Measured properties

SiC (mean over range, 276 to 317 K) by measurement -> heat capacity 27.2 J/(mol K)
Fe (thermocouple wire, technically pure, 293 K) by measurement -> heat capacity 25.7 J/(mol K)
Cd (298 K) by measurement -> heat capacity 25.89 J/(mol K)
NbCl5 (298 K) by measurement -> heat capacity 148.1 J/(mol K)
CaCO3 (298 K) by measurement -> heat capacity 87 J/(mol K)
KCl (Fm-3m, sylvite, 298 K) by measurement -> heat capacity 51.3 J/(mol K)
Fe2O3 (R-3c, hematite, 298 K) by measurement -> heat capacity 103.85 J/(mol K)
Dy (hexagonal close-packed, 273 K) by measurement -> heat capacity 28.1 J/(mol K)
SnSe (α, 298.15 K) by measurement -> heat capacity 51.91 J/(mol K)
Al6Si2O13 (mullite, 298 K) by measurement -> heat capacity 321 J/(mol K)
SnCl2 by measurement -> heat capacity 80.61 J/(mol K)
Sb2Se3 (Pnma, 298 K) by measurement -> heat capacity 124.9 J/(mol K)